Laboratory data

Experiments find that Al2O3 (R-3c, corundum, for O, along c) has a diffusion prefactor D0 of 15.1 cm²/s.
Experiments find that Ni0.698Co0.302 (60Co tracer, for Co, 853 to 1253 K) has a diffusion prefactor D0 of 0.4 cm²/s.